Experimental results

compound, source, unit cell
EuTiO3 (cubic perovskite), measured, a = 3.905 Å
"Na8Al6Si6O24(OH)2(H2O)2 (P3, hydroxycancrinite)", measured, "a = 12.7 Å, c = 5.18 Å"
"Ca9.37Sr0.63(PO4)6F2 (P63/m, apatite)", measured, "a = 9.39 Å, c = 6.901 Å"
"Al0.006Zn0.994 (α, hexagonal)", measured, "a = 2.66 Å, c = 4.938 Å"
Ti7Br16 (orthorhombic), measured, "a = 15.228 Å, b = 10.577 Å, c = 7.276 Å"
"LiMnAs (P4/nmm, powder)", measured, "a = 4.263 Å, c = 6.179 Å"
Cr2Ge2Te6 (trigonal), measured, "a = 6.83 Å, c = 20.569 Å"
"Sr0.9Eu0.1Bi2Ta2O9 (ceramic, layered perovskite)", measured, "a = 5.521 Å, b = 5.51 Å, c = 24.956 Å"
NaCuO2, measured, "a = 6.363 Å, b = 2.753 Å, c = 6.11 Å"
"Ho (P63/mmc, hcp)", measured, "a = 3.578 Å, c = 5.626 Å"
"RuAs2 (loellingite, 298 K)", measured, b = 6.183 Å
"Na0.67TaSe2 (powder, ζ, alkali content x approximately 2/3)", measured, "a = 3.458 Å, c = 15.403 Å"